Experimental results

In the laboratory, ZrO2 (film, visible) shows a refractive index of 2.05.

In the laboratory, Na10TiNb2(PO4)2Si4O17 (at 589 nm, vuonnemite, single value given for triclinic crystal) shows a refractive index of 1.651.

In the laboratory, Fe3O4 (at 589 nm, magnetite) shows a refractive index of 2.43.

According to lab measurements, SiO2 (at 589 nm, γ-tridymite (low-temperature, orthorhombic), greatest principal value) has a refractive index of 1.473.

According to lab measurements, GaAs (298 K) has a refractive index of 3.3.

In the laboratory, MgSiO3 (at 589 nm, clinoenstatite (monoclinic), synthetic, greatest principal value) shows a refractive index of 1.658.

In the laboratory, NiCl2(H2O)2 (at 589 nm, greatest principal value, 293 K) shows a refractive index of 1.783.

In the laboratory, Fe4Ti3SbO13(OH) (P21/m, at 589 nm, derbylite, least principal value) shows a refractive index of 2.45.

According to lab measurements, Cs2Mn(SO4)2(H2O)6 (at 434 nm, middle principal value) has a refractive index of 1.5066.

According to lab measurements, KAl3Si3O10(OH)2 (at 589 nm, muscovite, middle principal value) has a refractive index of 1.602.

In the laboratory, Fe5(PO4)4(OH)2(H2O)2 (P2/c, at 589 nm, giniite, least principal value) shows a refractive index of 1.775.

In the laboratory, Sb2O3 (at 589 nm, valentinite, along b) shows a refractive index of 2.35.

According to lab measurements, CaAl4Si2O10(OH)2 (at 589 nm, margarite, average for natural mineral, middle principal value) has a refractive index of 1.645.

In the laboratory, Rb2Co(SO4)2(H2O)6 (at 589 nm, Tutton's salt, least principal value) shows a refractive index of 1.4859.

In the laboratory, TiO2 (P42/mnm, at 589 nm, rutile, along c) shows a refractive index of 2.9.

In the laboratory, K2Mn2(SO4)3 (langbeinite, 450 to 650 nm) shows a refractive index of 1.62.

According to lab measurements, SrVSi2O7 (at 589 nm, haradaite, greatest principal value) has a refractive index of 1.73.

According to lab measurements, BaBr2(H2O)2 (at 589 nm, middle principal value, 298 K) has a refractive index of 1.727.

In the laboratory, K2SeO4 (at 434 nm, orthorhombic, middle principal value) shows a refractive index of 1.5517.

In the laboratory, ZrSiO4 (mean index) shows a refractive index of 1.96.

According to lab measurements, Al (at 1550 nm) has a refractive index of 1.44.

According to lab measurements, Cu2(AsO4)(OH) (at 589 nm, olivenite, middle principal value) has a refractive index of 1.8.

In the laboratory, LiB3O5 (at 1060 nm, least principal value, 293 K) shows a refractive index of 1.566.

According to lab measurements, PbTe (Fm-3m, at 6000 nm, NaCl-type) has a refractive index of 5.48.